Measured properties

compound	hole mass (experimental) [m_e]
InP (light holes, 4.2 K)	0.12